Reported measurements

Task: give the experimental result for Ga (enthalpy of atomization at 25 C, 298 K).
Answer: cohesive energy 277 kJ/mol

Q: What cohesive energy has been measured for Fe (standard enthalpy of atomisation at 298 K, 298 K)?
A: 416 kJ/mol.

Q: What cohesive energy has been measured for La (standard enthalpy of atomisation)?
A: 427 kJ/mol.

Q: What cohesive energy has been measured for Ce (standard enthalpy of atomization)?
A: 423 kJ/mol.

Task: give the experimental result for Sb (rhombohedral, standard enthalpy of atomisation, 298 K).
Answer: cohesive energy 262 kJ/mol

Task: give the experimental result for Po (0 K).
Answer: cohesive energy 145 kJ/mol

Q: What cohesive energy has been measured for Ti (enthalpy of atomization at 298.15 K, 298.15 K)?
A: 470 kJ/mol.

Task: give the experimental result for Ni (heat of sublimation).
Answer: cohesive energy 430 kJ/mol

Task: give the experimental result for Cd (atomisation enthalpy at 298.15 K, 298.15 K).
Answer: cohesive energy 112 kJ/mol

Q: What cohesive energy has been measured for Ir (standard enthalpy of atomization, 298 K)?
A: 669 kJ/mol.

Q: What cohesive energy has been measured for Al (sublimation enthalpy at 298 K, 298 K)?
A: 322 kJ/mol.

Task: give the experimental result for Ra (atomisation enthalpy at 298.15 K, 298 K).
Answer: cohesive energy 159 kJ/mol

Q: What cohesive energy has been measured for Mn (heat of sublimation)?
A: 283 kJ/mol.

Q: What cohesive energy has been measured for LiF (standard enthalpy of atomisation at 298 K, 298 K)?
A: 854 kJ/mol.

Task: give the experimental result for Si (standard enthalpy of atomisation).
Answer: cohesive energy 450 kJ/mol

Q: What cohesive energy has been measured for Ga (enthalpy of atomisation at 298.15 K, 298 K)?
A: 272 kJ/mol.